Experimental results

Measurements on C (Fd-3m, diamond, from liquid-helium-range heat capacity, calorimetric) yield a Debye temperature of 2230 K.
Measurements on CsI (Pm-3m, CsCl structure, from room-temperature elastic constants, elastic, 298 K) yield a Debye temperature of 126 K.
By experiment, one obtains for Zn (from mean-square displacement perpendicular to c, Debye-model fit, in the basal plane) a Debye temperature of 240 K.
By experiment, one obtains for LiCl (Fm-3m, rock salt, from room-temperature elastic constants, Hill average, elastic, 295 K) a Debye temperature of 392 K.
Measurements on Pb (at T about half the Debye temperature, calorimetric) yield a Debye temperature of 85 K.
Measurements on Nb0.118Mo0.313Ru0.398Rh0.071Pd0.100 (hcp) yield a Debye temperature of 348 K.
Measurements on Ba8Ga16Sn30 (type-VIII clathrate, diffraction) yield a Debye temperature of 195 K.
Measurements on Nb (from heat capacity at T near half the Debye temperature, calorimetric) yield a Debye temperature of 265 K.
Measurements on Ir (fcc) yield a Debye temperature of 430 K.
Measurements on COS (for 0 to 15 K, calorimetric) yield a Debye temperature of 95 K.
Measurements on Ga (crystalline state) yield a Debye temperature of 325 K.
By experiment, one obtains for FeS2 (Pa-3, pyrite, best fit of Debye curve to heat capacity over the range, calorimetric, 22 to 57 K) a Debye temperature of 645 K.
By experiment, one obtains for InSb (F-43m, zincblende, calorimetric, 80 K) a Debye temperature of 228 K.
Measurements on Sb (calorimetric) yield a Debye temperature of 220 K.
Measurements on Rb (from data between one third of the Debye temperature and the Debye temperature, resistivity) yield a Debye temperature of 65 K.
Measurements on Ba8Zn7Si39 (type-I clathrate) yield a Debye temperature of 205 K.